Measured properties

By experiment, one obtains for Na2CO3 (298 K) a standard entropy of 139 J/(mol K).

By experiment, one obtains for Ge (298 K) a standard entropy of 31.1 J/(mol K).

Measurements on Co3S4 (linnaeite, 298 K) yield a standard entropy of 176 J/(mol K).

Measurements on CaBr2 (298 K) yield a standard entropy of 138 J/(mol K).